formula, source, melting point [°C]
DyCl3, experimental, 646
NaOH(H2O)3.11 (metastable congruent melting of hydrate), experimental, 2.73
SrBr2 (melts with decomposition), experimental, 657
Sb2S3 (congruent), experimental, 546
Cu2Sn4S9 (incongruent), experimental, 670
Mo (bcc), experimental, 2615
Pu2O3, experimental, 2085
"EuGeS3 (triclinic, incongruent)", experimental, 785